Experimental results

- CsBr (at 10000 nm, 298 K): refractive index (measured) 1.662